Experimental results

- LaCuOSe (P4/nmm, film, epitaxial film, 298 K): band gap (experimental) 2.8 eV
- KAgTeS3 (β): band gap (experimental) 2.4 eV